Laboratory data

Researchers measured Fe2SiO4 (Pnma, fayalite, 298 K) and found that its heat capacity is 131.84 J/(mol K).
When K2S2O8 (298 K) is measured, the heat capacity is 213.09 J/(mol K).
Researchers measured Cu (approximate, 293 K) and found that its heat capacity is 24.8 J/(mol K).
When Mo3Si (298.15 K) is measured, the heat capacity is 86.59 J/(mol K).
When Be (polycrystal, grades I-70-H and I-220-H, 298 K) is measured, the heat capacity is 17.35 J/(mol K).
Researchers measured CeO2 (298 K) and found that its heat capacity is 62 J/(mol K).
When Sr (298 K) is measured, the heat capacity is 26.3 J/(mol K).
Researchers measured CaCO3 (calcite, 298 K) and found that its heat capacity is 81.88 J/(mol K).
Researchers measured Sn (298 K) and found that its heat capacity is 27.2 J/(mol K).
Researchers measured HgO (montroydite, 298 K) and found that its heat capacity is 44.05 J/(mol K).
When KAlSi3O8 (microcline, 273 K) is measured, the heat capacity is 190 J/(mol K).
When Fe (mean over range, 273 to 373 K) is measured, the heat capacity is 25.5 J/(mol K).
When KB5O8(H2O)4 (orthorhombic, 296.6 K) is measured, the heat capacity is 329 J/(mol K).
When U (cast, 293 K) is measured, the heat capacity is 27.9 J/(mol K).
When Pb (room temperature or 0-100 C mean) is measured, the heat capacity is 26.5 J/(mol K).
Researchers measured Hf (mean over 0-100 C, 273 to 373 K) and found that its heat capacity is 25 J/(mol K).
When NiSO4(H2O)6 (P41212, α, mean over the temperature range, 291 to 325 K) is measured, the heat capacity is 343 J/(mol K).
Researchers measured Al2SiO5 (sillimanite, 298 K) and found that its heat capacity is 122.6 J/(mol K).
When BeO (hexagonal) is measured, the heat capacity is 25.02 J/(mol K).
When Eu (298 K) is measured, the heat capacity is 27.66 J/(mol K).
Researchers measured CoCl2 (298 K) and found that its heat capacity is 78.6 J/(mol K).
When As4S4 (P21/c, realgar, 298.15 K) is measured, the heat capacity is 188.2 J/(mol K).
Researchers measured Be (polycrystal, grade I-70H) and found that its heat capacity is 16.4 J/(mol K).
When B (β-rhombohedral, 298 K) is measured, the heat capacity is 11.1 J/(mol K).